Values from experiment

HgTe (3e+17 carriers per cm³, lattice part, n-type, 300 K) | measured | thermal conductivity 0.019 W/(cm K)
Si (high resistivity) | measured | thermal conductivity 1.5 W/(cm K)